Reported measurements

Researchers measured Nd3B2N4 (orthorhombic) and found that its density is 7.13 g/cm³.
Researchers measured Mg2SiO4 (Fd-3m, spinel, 298 K) and found that its density is 3.56 g/cm³.
Researchers measured Nb2N (hexagonal, theoretical (X-ray) density) and found that its density is 8.31 g/cm³.
Researchers measured H2O (ice, printed as specific gravity) and found that its density is 0.91 g/cm³.
Researchers measured MgSiP2 (I-42d, chalcopyrite, 298 K) and found that its density is 2.3 g/cm³.
When SrNi0.5U0.5O3 (perovskite, from unit-cell volume) is measured, the density is 6.967 g/cm³.
When BaMn2Fe(Si2O8)(OH) (ericssonite, monoclinic) is measured, the density is 4.21 g/cm³.
When Mn1.3Mg0.34Zn0.22Fe0.12SiO4 (Pnma, olivine) is measured, the density is 4.082 g/cm³.
Researchers measured ZnSO4(H2O)7 (goslarite) and found that its density is 1.97 g/cm³.
Researchers measured Mn(NH3)6I2 (powder, 298 K) and found that its density is 2.087 g/cm³.
Researchers measured Cs (bcc, 293 K) and found that its density is 1.9 g/cm³.
Researchers measured W (specific gravity of solid metal) and found that its density is 19.3 g/cm³.
When MgSiO3 (orthopyroxene (enstatite)) is measured, the density is 3.18 g/cm³.
When Fe (bcc, calculated from X-ray data) is measured, the density is 7.92 g/cm³.
Researchers measured ZnO (hexagonal, 293 K) and found that its density is 5.7036 g/cm³.
When Ni3(AsO4)2(H2O)8 is measured, the density is 3.07 g/cm³.